Task: give the experimental result for Tm2Si2O7 (powder, type C (monoclinic)).
Answer: density 5.91 g/cm³

Task: give the experimental result for AlN (P63mc, wurtzite, theoretical (fully dense) density).
Answer: density 3.26 g/cm³

Task: give the experimental result for KAuCl3Br.
Answer: density 4.05 g/cm³

Q: What density has been measured for PBr5 (Pbcm, X-ray density)?
A: 3.596 g/cm³.

Q: What density has been measured for LiHF2?
A: 2.22 g/cm³.

Task: give the experimental result for Cu (electrolytic copper, 99.9%).
Answer: density 8.9 g/cm³

Task: give the experimental result for Fe (300 K).
Answer: density 7.872 g/cm³

Task: give the experimental result for CoBr2(H2O)2 (C2/m, X-ray density, 298 K).
Answer: density 3.388 g/cm³

Task: give the experimental result for W (drawn wire).
Answer: density 19.3 g/cm³

Task: give the experimental result for MgSiO3 (majorite).
Answer: density 3.52 g/cm³

Q: What density has been measured for PbN2S2(NH3) (monoclinic, calculated from X-ray cell)?
A: 3.78 g/cm³.

Q: What density has been measured for CuHo3.33Pb1.5Se7 (monoclinic)?
A: 7.305 g/cm³.

Task: give the experimental result for SmN (cubic).
Answer: density 8.5 g/cm³

Task: give the experimental result for MnTb2S4 (MnY2S4 type).
Answer: density 5.47 g/cm³

Task: give the experimental result for AcClO (298 K).
Answer: density 7.23 g/cm³

Q: What density has been measured for Nd2O2S (293 K)?
A: 6.46 g/cm³.

Q: What density has been measured for PuSi2 (β, pycnometric)?
A: 9.18 g/cm³.

Task: give the experimental result for CaHPO4 (triclinic).
Answer: density 2.92 g/cm³

Q: What density has been measured for Cu2Mo6S8 (rhombohedral Chevrel phase)?
A: 5.82 g/cm³.

Q: What density has been measured for Ba0.917Ca0.083TiO3 (ceramic, 298 K)?
A: 5.55 g/cm³.

Task: give the experimental result for U(UO2)3(PO4)2(OH)6(H2O)4 (vanmeersscheite).
Answer: density 4.67 g/cm³

Q: What density has been measured for U2Ti4O12(OH)2 (orthobrannerite, metamict natural mineral)?
A: 5.46 g/cm³.

Q: What density has been measured for Rh (given as specific gravity)?
A: 12.41 g/cm³.

Q: What density has been measured for Y3Al5O12 (cubic)?
A: 4.53 g/cm³.

Task: give the experimental result for KBH4.
Answer: density 1.177 g/cm³

Task: give the experimental result for SbI3 (R-3, trigonal R-3).
Answer: density 4.94 g/cm³

Q: What density has been measured for Ca2Mg5Si8O22(OH)2 (tremolite, natural gem material, Kenya)?
A: 2.99 g/cm³.

Task: give the experimental result for NiMn3O7(H2O)3 (ernienickelite, calculated from X-ray cell).
Answer: density 3.83 g/cm³

Q: What density has been measured for Ca3Cr2Si3O12 (uvarovite, 298 K)?
A: 3.9 g/cm³.

Task: give the experimental result for TaN (hexagonal).
Answer: density 14.35 g/cm³

Task: give the experimental result for Nb4Si (hexagonal, theoretical density).
Answer: density 8.01 g/cm³

Task: give the experimental result for Mg (hexagonal, 298 K).
Answer: density 1.74 g/cm³